By experiment, one obtains for Zr (polycrystal, 600 K) a thermal conductivity of 21 W/(m K). By experiment, one obtains for CsPbI3 a thermal conductivity of 0.3 W/(m K). Measurements on Ge (298.2 K) yield a thermal conductivity of 60 W/(m K). By experiment, one obtains for Ta (673 K) a thermal conductivity of 59 W/(m K). By experiment, one obtains for HgI2 (along [001], 298 K) a thermal conductivity of 0.11 W/(m K). By experiment, one obtains for Pt0.826Rh0.174 (293 K) a thermal conductivity of 36 W/(m K). By experiment, one obtains for BeO (at theoretical density, 373 K) a thermal conductivity of 220 W/(m K). By experiment, one obtains for Si3N4 (ceramic, gas pressure sintered with alumina and yttria additions, glassy grain boundary phase, 298 K) a thermal conductivity of 27 W/(m K). Measurements on SrB6 (ceramic, 293 K) yield a thermal conductivity of 26 W/(m K). Measurements on WC (α, hexagonal, 293 K) yield a thermal conductivity of 117 W/(m K). By experiment, one obtains for Ca5(PO4)3F (P63/m) a thermal conductivity of 1.7 W/(m K). By experiment, one obtains for Al (EC grade, 293 K) a thermal conductivity of 243 W/(m K). By experiment, one obtains for Cu (173 K) a thermal conductivity of 422 W/(m K). Measurements on Ag0.01Sn0.99Se (polycrystal, p-type, parallel to pressing direction, 750 K) yield a thermal conductivity of 0.68 W/(m K). By experiment, one obtains for H2O (ice, 223 K) a thermal conductivity of 2.9 W/(m K). Measurements on MgAl2O4 (Fd-3m, ceramic, spinel) yield a thermal conductivity of 13 W/(m K). By experiment, one obtains for HfN (Fm-3m, rock salt) a thermal conductivity of 22 W/(m K). By experiment, one obtains for PbTe (bulk) a thermal conductivity of 2.1 W/(m K). By experiment, one obtains for Ba7.81Ga15.72Si29.83 (6.3e+21 carriers per cm³, type I clathrate, total, 298 K) a thermal conductivity of 1.9 W/(m K). Measurements on U (Cmcm, α, 323 K) yield a thermal conductivity of 28 W/(m K). By experiment, one obtains for Y3Al5O12 (ceramic, 298 K) a thermal conductivity of 11 W/(m K). Measurements on TlBr yield a thermal conductivity of 0.59 W/(m K). By experiment, one obtains for NaCl (rock salt, sample pressed at 8000 atm, 273 K) a thermal conductivity of 6.3 W/(m K). Measurements on HfO2 (ceramic, typical insulator ceramic) yield a thermal conductivity of 1.7 W/(m K).